Reported measurements

[measured] InAs0.4Sb0.6 (approximate composition of gap minimum; may be raised by Moss-Burstein shift, optical absorption, 298 K): optical gap = 0.1 eV
[measured] As2S3 (monoclinic, direct-transition fit to absorption edge, 10 K): optical gap = 2.9 eV
[measured] Cu2O (indirect-gap Tauc analysis, UV-Vis DRS Tauc plot): optical gap = 2.17 eV
[measured] B (amorphous, film, indirect absorption onset, 0.37 um film, optical absorption, 298 K): optical gap = 1.32 eV